Measured properties

formula	unit cell (experimental)
Cu11GeAsFe4S16 (renierite, tetragonal)	a = 10.6 Å, c = 10.45 Å
BiFeO3 (R3c, hexagonal axes, 298 K)	c = 13.869 Å
ZrP (P63/mmc, β, TiAs type, 298 K)	a = 3.684 Å, c = 12.554 Å
TiBr3 (R-3, α)	a = 6.478 Å, c = 18.632 Å